Q: What melting point has been measured for Cs4Th(MoO4)4?
A: 958 K.